Going from La₅Ti₂AgS₅O₇ to AgGaGeS₄, the band gap rises from 2.2 eV to 2.8 eV.

The band gap of Cs₂Ag₂SnS₄ is 2.72 eV.

For Pd₃Ag₂S, the band gap is zero.